Experimental results

Measurements on Br (oC8, 123 K) yield a unit cell of a = 6.68 Å, b = 4.49 Å, c = 8.74 Å. By experiment, one obtains for NaTaO3 a unit cell of a = 5.511 Å, b = 5.494 Å. By experiment, one obtains for Pb2Y8Si6O26 (apatite) a unit cell of a = 9.42 Å, c = 6.8 Å. By experiment, one obtains for AuIn0.9Sb0.1 (orthorhombic) a unit cell of a = 4.3 Å, b = 10.582 Å, c = 3.58 Å.